It takes 1.3 eV to lift an electron across the band gap of NaSbSe2.

The conduction band of NaBiO3 lies 2.6 eV above its valence band.